Experimental results

formula, source, reflectance [%]
"Bi2Te3 (R-3m, at 700 nm, tellurobismuthite, R2 of bireflectance pair, polished section)", experimental, 65.8
"Cr (film, at 400 nm, 76 nm film evaporated on silver, 298 K)", experimental, 48.3
"LiNbO3 (at 647 nm, mainly polished surfaces, 298 K)", experimental, 16
"Ag3AsS3 (at 420 nm, proustite, minimum)", experimental, 37
"SiO (amorphous, at 619.9 nm)", experimental, 11
"NiS (at 1000 nm, millerite, unpolarised, mean over natural ore grains)", experimental, 63.5
"Ge (at 826.6 nm, derived from measured optical constants, 298 K)", experimental, 41.9
"CuPtBiS3 (P212121, at 589 nm, lisiguangite, R2, in air; natural, about 14% Pd on Pt site)", experimental, 37.9
"Pb21Sb23S55Cl (at 580 nm, dadsonite, R2, higher of two polarised values)", experimental, 42
"CuFeS2 (chalcopyrite, white-light average, not a single wavelength)", experimental, 45
Au (at 1000 nm), experimental, 96.8
"Sb2S3 (at 589 nm, stibnite, greatest principal value)", experimental, 44.3